Experimental results

Fe1.45Ti0.55O3 (ceramic, ilmenite-hematite solid solution, indirect) | measured | band gap 2.28 eV